Task: give the experimental result for Ho (5s1/2, for Ho).
Answer: core-level binding energy 51 eV

Q: What core-level binding energy has been measured for Sn (4s, for Sn)?
A: 137.2 eV.

Q: What core-level binding energy has been measured for Au (4f7/2, reference value for energy scale, for Au)?
A: 83.96 eV.

Task: give the experimental result for Sb (3d, for Sb).
Answer: core-level binding energy 537.3 eV